Measured properties

| compound | heat capacity [J/(mol K)], measured |
|---|---|
| Cd (hexagonal, 298 K) | 26 |